Measured properties

When BaFe12O19 (Ba ferrite) is measured, the magnetic order is ferrimagnetic.

Researchers measured BaFe2O4 (tentative assignment) and found that its magnetic order is antiferromagnetic.

When YFeO3 (perovskite) is measured, the magnetic order is antiferromagnetic.

Researchers measured Rb2FeCl5(H2O) and found that its magnetic order is antiferromagnetic.

Researchers measured NdBaMn2O6 (A-site-ordered double perovskite) and found that its magnetic order is antiferromagnetic.

Researchers measured Fe2F5(H2O)2 (3D frustrated, 4.2 K) and found that its magnetic order is ferrimagnetic.

When Ga0.979Mn0.021As (film) is measured, the magnetic order is ferromagnetic.

Researchers measured NpB2 (P6/mmm, AlB2 type) and found that its magnetic order is ferromagnetic.